{"formula": "CaMgSiO4 (at 589 nm, monticellite)", "source": "experimental", "reflectance [%]": 6}
{"formula": "Au (at 700 nm, native gold)", "source": "experimental", "reflectance [%]": 90.6}
{"formula": "Cr (at 206.6 nm)", "source": "experimental", "reflectance [%]": 44.4}
{"formula": "Ag3AsS3 (R3c, at 640 nm, proustite, R1, lower of two polarisations)", "source": "experimental", "reflectance [%]": 26.3}
{"formula": "Cu12As4S13 (at 546 nm, tennantite)", "source": "experimental", "reflectance [%]": 30}